composition	melting point (measured) [°C]
Ca2SiO4 (α)	2130
SrSiO3	1580
Na2H2P2O6	250
OsO4 (yellow form)	41.5
LiPO3	656
ZnBr2	392
MgCl2(H2O)6 (quasi-congruent)	114
CoO (approximate)	1800
CoBr2	687
SrSO4 (orthorhombic)	1605
NaAlH4 (tetragonal, melts with decomposition)	180
K2Cd3(SO4)4 (incongruent)	813
FeSi	1410
K3Sb (in nitrogen)	812
K2PrCl5 (incongruent)	620
Ce(BrO3)3(H2O)9 (hexagonal)	49
FeI2 (hexagonal)	587
Pt0.83Rh0.17 (nominal 10% Rh by weight)	1841
WBe2	2250
Na2SO4(H2O)10 (melts in its own water of crystallisation)	32.38
Al	658.5
Be	1290
Cs2CrCl4	564
ZnBr2 (ZnCl2 type)	394
Bi2Te3	580
LaB3O6 (C2/c, congruent)	1145
Na9Al2(P3O10)3 (congruent)	832
CaMgSi2O6 (C2/c, diopside)	1391
CuCl	419
Pd0.4Ag0.6	1230
Ag8SiSe6	995
MoB2 (P6/mmm, AlB2 type (C32), incongruent, peritectic)	2375